formula	Vickers hardness (measured) [kgf/mm²]
Cr	130
Fe0.9799Rh0.0201 (188 K)	129
ZrC (Fm-3m, NaCl type)	2701
ZrC (Fm-3m, NaCl type)	2700
Pd (Fm-3m, fcc, 99.99% pure, vacuum annealed 3 h at 1570 K, 873 K)	28
Si (orientation dependent)	1000
ZnMn3O7(H2O)3 (chalcophanite, natural mineral, mean, perpendicular to cleavage)	81
Cr7C3 (complex hexagonal, microhardness, 50 g load)	2100
MnS (Fm-3m, alabandite, approximate value)	170
Tl6CuAs16S40 (imhofite)	38
Pt0.517Co0.483 (AuCu I type, 22 wt% Co, quenched from 1200 C, ordered by tempering 1000 h)	240
Mg80Y5Ni15 (amorphous, melt-spun metallic glass)	224
B (R-3m, β-rhombohedral, 100 g load, approximate, 773 K)	2000
Al2O3 (R-3c, ceramic, α, 99.8% pure, 2 um grains)	1800
PuGe3 (Pm-3m, AuCu3 type)	335
Fe62Mo20C18 (amorphous)	970